Laboratory data

## Pd (crystalline, Drude range up to 0.16 eV, damping 0.16 eV)
Experimental results
plasma energy: 6.5 eV